Experimental results

## Nb0.203Mo0.282Ru0.336Rh0.076Pd0.103 (P63/mmc, hcp, calorimetric)
Measured results
Debye temperature: 324 K